[measured] Se (orthorhombic, to beta-Po structure): transition pressure = 60 GPa
[measured] Mg0.8Fe0.2O (cubic, to rhombohedral structure): transition pressure = 35 GPa